Laboratory data

[experimental] Mn3Sn (P63/mmc, hexagonal, Ni3Sn type, incongruent): melting point = 989 °C
[experimental] KY(WO4)2 (low-temperature phase forms only below the melting point): melting point = 1075 °C
[experimental] SnI4 (cubic): melting point = 143 °C
[experimental] Pd: melting point = 1554 °C
[experimental] Nd2Te3 (I-43d, Th3P4 type, incongruent): melting point = 1550 °C
[experimental] WB (congruent): melting point = 2800 °C
[experimental] PbIn2Sb4Te4 (orthorhombic, incongruent): melting point = 530 °C
[experimental] PuAl2 (congruent): melting point = 1540 °C
[experimental] Si5Cl12: melting point = -80 °C
[experimental] Na6Si8O19 (incongruent): melting point = 808 °C
[experimental] CaCl2(H2O)6 (P-31m, trigonal): melting point = 30.2 °C
[experimental] CuSbSe2: melting point = 480 °C
[experimental] XeF2 (solid, approximate value): melting point = 130 °C
[experimental] LiIO3: melting point = 450 °C
[experimental] Tl2Sn2Se5 (incongruent): melting point = 472 °C
[experimental] Cu2Se: melting point = 1112 °C
[experimental] TiN (Fm-3m, B1): melting point = 2950 °C
[experimental] Cu2O (cubic): melting point = 1230 °C
[experimental] KY3F10 (Fm-3m, cubic): melting point = 1030 °C
[experimental] BrF2SbF6: melting point = 128 °C
[experimental] ThO2 (Fm-3m, fluorite, approximate): melting point = 3300 °C
[experimental] ThAl3 (incongruent): melting point = 1120 °C
[experimental] Ti (β, bcc): melting point = 1668 °C
[experimental] Ne (solid): melting point = -248.57 °C
[experimental] AlCl3 (at 1625 mm Hg): melting point = 192 °C
[experimental] N2O4 (I213): melting point = -11.25 °C
[experimental] WOCl4: melting point = 204 °C
[experimental] Cu2ZnSnSe4 (incongruent): melting point = 790 °C
[experimental] Li2Bi2O5: melting point = 700 °C
[experimental] CaZrO3 (perovskite): melting point = 2350 °C
[experimental] Y3Al5O12 (Nd-doped laser crystal): melting point = 1950 °C
[experimental] K2HfCl6: melting point = 808 °C